- AlN (P63mc, wurtzite, E1, 298 K): zone-centre LO phonon (measured) 895 cm⁻¹
- KI (Fm-3m, NaCl structure): zone-centre LO phonon (measured) 138 cm⁻¹
- AgBr: zone-centre LO phonon (measured) 139 cm⁻¹
- LiF (Fm-3m, NaCl type): zone-centre LO phonon (measured) 659 cm⁻¹